composition, source, Knoop hardness [GPa]
TiC (film), lab-measured, 32
"MgAl2O4 (Fd-3m, ceramic, spinel)", lab-measured, 14